According to lab measurements, K2EuSiSe5 (monoclinic, 171 K) has a monoclinic angle β of 91.583 °.
In the laboratory, Fe3(AsO4)2(H2O)8 (parasymplesite) shows a monoclinic angle β of 105.04 °.
In the laboratory, BaAl2Si2O8 (celsian) shows a monoclinic angle β of 115.1 °.
According to lab measurements, Ca0.5Mg0.5Al2Si2O8 (hollandite type, I2/m setting) has a monoclinic angle β of 90.47 °.
In the laboratory, HfF4 (powder, monoclinic, cell setting with monoclinic angle 94.5 deg) shows a monoclinic angle β of 94.5 °.
According to lab measurements, Mg2Al4O6SiO4 (sapphirine, monoclinic) has a monoclinic angle β of 110.5 °.
In the laboratory, Na3AlF6 (α, cryolite) shows a monoclinic angle β of 90.2 °.
According to lab measurements, (NH4)2CrO4 has a monoclinic angle β of 115.17 °.
According to lab measurements, KFe2(PO4)2(OH)(H2O)2 (leucophosphite) has a monoclinic angle β of 102.24 °.
In the laboratory, FeTiH1.9 (γ (monoclinic)) shows a monoclinic angle β of 97.1 °.
According to lab measurements, Ag2In2GeS6 (monoclinic) has a monoclinic angle β of 109.57 °.
In the laboratory, HgCrO4 shows a monoclinic angle β of 94 °.